Task: give the experimental result for CaSiO3 (ceramic, wollastonite, microwave frequency).
Answer: static permittivity 5

Q: What static permittivity has been measured for GaAs (300 K)?
A: 13.

Task: give the experimental result for CaSO4(H2O)2 (gypsum, natural mineral).
Answer: static permittivity 6.83

Q: What static permittivity has been measured for SiO2 (amorphous, at 145 GHz, 293 K)?
A: 3.8.